Measured properties

Q: What Curie-Weiss temperature has been measured for Mg2MnRh5B2 (P4/mbm, Ti3Co5B2 type, Curie-Weiss fit above 160 K)?
A: -130 K.

Q: What Curie-Weiss temperature has been measured for Ho2Ti2O7 (demagnetisation corrected)?
A: 1.9 K.

Task: give the experimental result for Co0.17Zn0.83Al2O4 (Fd-3m, spinel).
Answer: Curie-Weiss temperature 17 K

Q: What Curie-Weiss temperature has been measured for LiV2O4 (spinel, fit with temperature-independent term)?
A: -63 K.

Task: give the experimental result for CePd2Sn2.
Answer: Curie-Weiss temperature -6 K

Q: What Curie-Weiss temperature has been measured for Fe0.12Au0.88 (approximate, spin-glass alloy)?
A: 12 K.

Task: give the experimental result for ErSb.
Answer: Curie-Weiss temperature -3 K

Task: give the experimental result for EuSO4 (Pnma, BaSO4 type, fit over 83-343 K).
Answer: Curie-Weiss temperature -4 K

Task: give the experimental result for MnTe2.
Answer: Curie-Weiss temperature -472 K

Q: What Curie-Weiss temperature has been measured for Tm2Ni21B6?
A: -1.3 K.

Task: give the experimental result for CeRu2Al10 (YbFe2Al10 type, Curie-Weiss fit above 300 K, field 1 T, along b).
Answer: Curie-Weiss temperature -550 K

Q: What Curie-Weiss temperature has been measured for Gd5Si1.01Ge2.99 (monoclinic)?
A: 133.9 K.

Q: What Curie-Weiss temperature has been measured for UAlCo (P-62m, Fe2P type, modified Curie-Weiss fit with temperature-independent term)?
A: 25 K.

Q: What Curie-Weiss temperature has been measured for Nd (P63/mmc, α, along c)?
A: 0 K.

Q: What Curie-Weiss temperature has been measured for TbRu4P12 (Im-3, filled skutterudite)?
A: 8 K.

Task: give the experimental result for FeGe2 (I4/mcm, CuAl2 type (C16)).
Answer: Curie-Weiss temperature 90 K